By experiment, one obtains for Np (enthalpy of vaporization at 298 K, 298 K) a cohesive energy of 111 kcal/mol.